ZnCrO4 (orthorhombic) | experimental | unit cell a = 5.516 Å, b = 8.4 Å, c = 6.232 Å
SnTe (powder) | experimental | unit cell a = 6.312 Å
B7O (powder, hexagonal) | experimental | unit cell a = 5.435 Å, c = 12.415 Å
Li3In2(PO4)3 (β, monoclinic high-temperature modification) | experimental | unit cell b = 8.908 Å
Ni5Y (P6/mmm, powder, CaCu5 type, 293 K) | experimental | unit cell a = 4.879 Å
(NH4)2SeBr6 (Fm-3m, K2PtCl6 type) | experimental | unit cell a = 10.46 Å
WTe2 (orthorhombic) | experimental | unit cell a = 3.496 Å, b = 6.282 Å, c = 14.073 Å
H2 (hexagonal close packing of H2 molecules) | experimental | unit cell a = 3.75 Å, c = 6.12 Å
CaFeO2.5 (brownmillerite (orthorhombic)) | experimental | unit cell a = 5.64 Å, b = 14.68 Å, c = 5.39 Å
ZnS (hexagonal, long-period hexagonal cell, reference card) | experimental | unit cell a = 3.822 Å, c = 24.961 Å
HfB2 (P6/mmm, ZrB2 type, hexagonal) | experimental | unit cell a = 3.141 Å, c = 3.47 Å
Cr2WO6 (tetragonal) | experimental | unit cell a = 4.58 Å, c = 8.867 Å
NiGa (Pm-3m, CsCl type) | experimental | unit cell a = 2.89 Å
ScH3 (hexagonal (hcp metal sublattice)) | experimental | unit cell a = 3.39 Å, c = 6.1 Å
Gd(Co0.84Mo0.16)12 (I4/mmm, ThMn12 type) | experimental | unit cell a = 8.445 Å, c = 4.74 Å
BaTiO3 (Pm-3m, cubic perovskite, approximate) | experimental | unit cell a = 4 Å
Mn2VAl (Fm-3m, L21) | experimental | unit cell a = 5.875 Å
TiCu (P4/nmm, γ, B11) | experimental | unit cell a = 3.12 Å, c = 5.9 Å
NbB2 (hexagonal) | experimental | unit cell a = 3.1 Å, c = 3.3 Å
Ni2Si (powder, δ) | experimental | unit cell a = 7.066 Å
BaSr2Tm6O12 (P63/m, hexagonal) | experimental | unit cell a = 10.215 Å, c = 3.376 Å
FeO(OH) (powder, akaganeite, chloride-containing, crystallite size 35 nm) | experimental | unit cell a = 10.554 Å, b = 3.034 Å, c = 10.574 Å
CuPb4(SO4)O2(OH)4(H2O) (elyite) | experimental | unit cell a = 14.244 Å
S (monoclinic, S8 rings) | experimental | unit cell a = 11.04 Å, b = 10.98 Å, c = 10.92 Å